Experimental results

## Cu3AsS4 (enargite)
Experimental results
density: 4.45 g/cm³